Eg(As2S3) = 2.5 eV.

Consider CdSiAs2, which has a band gap of about 1.55 eV.